Measured properties

Cd (solid at melting point) | measured | volume thermal expansion coefficient 126 10⁻⁶/K
CaSiO3 (pseudowollastonite, 673 K) | measured | volume thermal expansion coefficient 32 10⁻⁶/K
RuO2 (P42/mnm, rutile, 298 K) | measured | volume thermal expansion coefficient 12.4 10⁻⁶/K
TeO2 (amorphous) | measured | volume thermal expansion coefficient 46.5 10⁻⁶/K
MnO (manganosite, 298 K) | measured | volume thermal expansion coefficient 36.9 10⁻⁶/K
Ca2MgSi2O7 (akermanite, 300 K) | measured | volume thermal expansion coefficient 27.1 10⁻⁶/K
Mo (bcc) | measured | volume thermal expansion coefficient 15 10⁻⁶/K
H2SO4(H2O) (mean over range, 81 to 195 K) | measured | volume thermal expansion coefficient 80 10⁻⁶/K
Mg1.8Fe0.2SiO4 (Pnma, olivine, 300 K) | measured | volume thermal expansion coefficient 26.6 10⁻⁶/K
SiO2 (quartz, 298 K) | measured | volume thermal expansion coefficient 38 10⁻⁶/K
BaB2Si2O8 (Pnma, polycrystal, maleevite, synthetic) | measured | volume thermal expansion coefficient 23 10⁻⁶/K
PbBr2 (273 to 298 K) | measured | volume thermal expansion coefficient 100 10⁻⁶/K
SiO2 (amorphous, fused silica, 500 K) | measured | volume thermal expansion coefficient 1.8 10⁻⁶/K
ZrSiO4 (zircon, 1073 K) | measured | volume thermal expansion coefficient 17.7 10⁻⁶/K
KAlSi3O8 (sanidine) | measured | volume thermal expansion coefficient 14 10⁻⁶/K
LiI | measured | volume thermal expansion coefficient 177 10⁻⁶/K